composition, source, bulk modulus [GPa]
"NH3 (solid, high-pressure solid, extrapolated to zero pressure, 298 K)", lab-measured, 7.6
"MgSiO3 (ilmenite, adiabatic)", lab-measured, 212
"Pb0.9823Tl0.0177 (from single-crystal elastic constants, 77 K)", lab-measured, 48
Te (hexagonal), lab-measured, 23
Fe0.685Ni0.315 (paramagnetic-state modulus), lab-measured, 117
"KI (Fm-3m, NaCl type, mean cation polyhedral modulus, equals crystal's by symmetry)", lab-measured, 12
"SiO2 (amorphous, fused silica)", lab-measured, 38
"NaCl (Fm-3m, rock-salt, isothermal)", lab-measured, 24
"Ar (Fm-3m, fcc, low temperature)", lab-measured, 3
"SrCl2 (Fm-3m, fluorite, adiabatic, Hill average from single-crystal elastic constants, 300 K)", lab-measured, 34
"Ca3Al2(SiO4)3 (Ia-3d, grossular garnet, isothermal, from adiabatic modulus, 1000 K)", lab-measured, 152
Bi (298 K), lab-measured, 33
"InSe (powder, monoclinic, metastable high-pressure phase)", lab-measured, 44
"Mg1.68Fe0.32SiO4 (powder, wadsleyite (β))", lab-measured, 174
"RbCl (cubic, from single-crystal elastic constants, 295 K)", lab-measured, 16
"Sn (tetragonal, isothermal, converted from adiabatic, 497 K)", lab-measured, 47
"Fe0.95O (wüstite, adiabatic)", lab-measured, 153
"CaCO3 (calcite, from single-crystal elastic constants)", lab-measured, 70
K2ReCl6, lab-measured, 16
SiO2 (coesite), lab-measured, 101
InP, lab-measured, 71
"ZnS (sphalerite, adiabatic, from single-crystal constants, 298 K)", lab-measured, 77
Ni (polycrystal), lab-measured, 173
"Os (P63/mmc, hcp, adiabatic, 298 K)", lab-measured, 375
NaF (villiaumite), lab-measured, 46
"Al3Sc (Pm-3m, L1_2, 298 K)", lab-measured, 99
"MnCO3 (R-3c, rhodochrosite)", lab-measured, 114
"Pb (Fm-3m, fcc, isothermal)", lab-measured, 43
"Cu (from measured C11 and C12, 298 K)", lab-measured, 136
"PbTe (polycrystal, cubic, polycrystal average from single-crystal data, 293 K)", lab-measured, 41
"CrVO4 (Cmcm, CrVO4-type)", lab-measured, 63
Zn (isothermal), lab-measured, 60